Experimental results

- K3Fe(CN)6 (monoclinic): unit cell (measured) a = 8.4 Å, b = 10.44 Å, c = 7.04 Å
- MgI2(H2O)8 (orthorhombic): unit cell (measured) a = 9.948 Å, b = 15.652 Å, c = 8.585 Å
- YSi: unit cell (measured) a = 4.25 Å, c = 3.83 Å
- TiO2 (brookite, 298 K): unit cell (measured) c = 5.16 Å
- Ba7.5Al13Si29 (Pm-3n, type I clathrate, composition also given as Ba7.3Al14Si31): unit cell (measured) a = 10.637 Å
- Na2Ti2O5 (orthorhombic): unit cell (measured) a = 13.52 Å, b = 16.69 Å, c = 3.81 Å
- Cr2N (P-31m): unit cell (measured) a = 4.752 Å, c = 4.429 Å
- Zn5(OH)8.7Br1.3 (zinc hydroxybromide IV, green cobalt hydroxybromide type, disordered interlayer): unit cell (measured) a = 3.15 Å